Sb2S3 (orthorhombic, along c) | measured | static permittivity 180
KCl (1.5 K) | measured | static permittivity 4.5
ZnO (P63mc, wurtzite, clamped (constant strain)) | measured | static permittivity 8.2
NaAlSi3O8 (ceramic, albite, at microwave frequency) | measured | static permittivity 5.5
Pb0.45Ca0.55Fe0.5Nb0.5O3 (ceramic, perovskite, at 3 GHz) | measured | static permittivity 91
BaTiO3 (tetragonal, at 1 MHz, 298 K) | measured | static permittivity 1520
Ba0.88Pb0.12TiO3 (ceramic) | measured | static permittivity 600
GdAlO3 (ceramic, at 10 GHz) | measured | static permittivity 18
KH2PO4 (along c, 298 K) | measured | static permittivity 21
Al2O3 (ceramic, microwave, about 10 GHz) | measured | static permittivity 10
Al2O3 (R-3c, sapphire, microwave frequency, in the basal plane, 300 K) | measured | static permittivity 9.4
H2O (ice, low-frequency limit, from Curie-Weiss fit, along c, 233 K) | measured | static permittivity 129
Ba3ZnNb1.875Sb0.125O9 (ceramic, at 4.8 GHz) | measured | static permittivity 36
Sr2DySbO6 (tetragonal, at 1 MHz) | measured | static permittivity 11
RbH2PO4 (clamped, along c) | measured | static permittivity 26
Ba0.54Sr0.46Nb2O6 (doped with 1.0 wt% La2O3, along c, 298 K) | measured | static permittivity 1200